Experimental results

GaAs (film, hole trap in Be-doped p-type, beta-irradiated; proposed assignment, for As vacancy) by measurement -> defect level above the valence band 0.08 eV
GaAs (acceptor, for Si, 77 to 300 K) by measurement -> defect level above the valence band 0.03 eV
AlN (acceptor, approximate, for Mg, 10 K) by measurement -> defect level above the valence band 0.5 eV
Si (acceptor, first (lower) level, 0/-, for Zn) by measurement -> defect level above the valence band 0.31 eV
Si (acceptor, for Al) by measurement -> defect level above the valence band 0.069 eV
NiO (empty state induced by Li substituting for Ni (hole doping), for Li) by measurement -> defect level above the valence band 1.2 eV
Si (for Ti) by measurement -> defect level above the valence band 0.25 eV
GaAs (second (lower) donor level of double donor, for As antisite (As on Ga site)) by measurement -> defect level above the valence band 0.52 eV
GaAs (acceptor, for Cu, 300 K) by measurement -> defect level above the valence band 0.51 eV
GaAs (acceptor, As site, approximate, for Si) by measurement -> defect level above the valence band 0.035 eV
SiC (P63mc, 4H, acceptor, B on Si site, for B) by measurement -> defect level above the valence band 0.35 eV
SiC (P63mc, film, 6H, shallow acceptor, approximate, epitaxial layer, for B) by measurement -> defect level above the valence band 0.39 eV
SiC (P63mc, 6H, acceptor, second of two levels, thermal ionisation energy, for Be) by measurement -> defect level above the valence band 0.6 eV
Si (double donor, for Ti) by measurement -> defect level above the valence band 0.26 eV
GaN (P63mc, wurtzite, deep acceptor, N site, for Si) by measurement -> defect level above the valence band 0.19 eV
Si (hole trap, Mo in-diffused by vacuum anneal, for Mo) by measurement -> defect level above the valence band 0.29 eV
Ge (acceptor, first of two levels, for Mn) by measurement -> defect level above the valence band 0.16 eV
Si (double acceptor, -/2- transition, substitutional, for Zn) by measurement -> defect level above the valence band 0.58 eV
Si (Ga-doped, as-grown wafers, for FeGa pair) by measurement -> defect level above the valence band 0.09 eV
Si (donor, assigned to interstitial Co, site assignment unconfirmed, for Co) by measurement -> defect level above the valence band 0.31 eV
SiC (acceptor, thermal depth, first of three centers, for Al) by measurement -> defect level above the valence band 0.27 eV
Ge (substitutional, acceptor -/2-, Arrhenius activation energy, p-type high-purity, for Cu) by measurement -> defect level above the valence band 0.322 eV
Ge (acceptor, for Zn, 300 K) by measurement -> defect level above the valence band 0.09 eV
GaAs (first acceptor level, substitutional, for Ni) by measurement -> defect level above the valence band 0.2 eV